Task: give the experimental result for Mg2Al4Si5O18 (Cccm, at 589 nm, cordierite, synthetic, greatest principal value).
Answer: refractive index 1.527

Task: give the experimental result for Lu2O3 (ceramic).
Answer: refractive index 1.91

Q: What refractive index has been measured for Nb0.5Ti0.5 (at 2000 nm, annealed)?
A: 4.13.

Task: give the experimental result for Se (at 10000 nm, trigonal, constant from 9 to 23 um, in the basal plane, 300 K).
Answer: refractive index 2.78

Q: What refractive index has been measured for Si (at 355 nm)?
A: 5.683.

Q: What refractive index has been measured for Mg1.692Fe0.308SiO4 (Pnma, at 589 nm, olivine, natural crystal, Fe includes minor Mn, least principal value)?
A: 1.6649.

Q: What refractive index has been measured for BaNa2Al4Si4O16 (Ibam, at 589 nm, banalsite, middle principal value)?
A: 1.571.

Task: give the experimental result for LiKSO4 (greatest principal value, 298 K).
Answer: refractive index 1.474

Task: give the experimental result for As2S3 (amorphous, at 640 nm, 298 K).
Answer: refractive index 2.6004

Task: give the experimental result for Be3Al2(SiO3)6 (at 589 nm, beryl (emerald), along c).
Answer: refractive index 1.577

Q: What refractive index has been measured for NaCa2Mg5Si7BO22F2 (at 589 nm, middle principal value)?
A: 1.598.

Task: give the experimental result for CaSiO3 (at 589 nm, wollastonite (-1T), triclinic, greatest principal value).
Answer: refractive index 1.634

Q: What refractive index has been measured for SiO2 (amorphous, at 1060 nm, fused silica, relative to air)?
A: 1.4497.

Q: What refractive index has been measured for ZnS (at 600 nm, Kodak Irtran 2)?
A: 2.37.

Task: give the experimental result for K2Pt(NO2)3Cl3 (isomer with one NO2-Cl trans pair, middle principal value).
Answer: refractive index 1.761

Task: give the experimental result for Na4Al3Si3O12Cl (at 589 nm, sodalite).
Answer: refractive index 1.482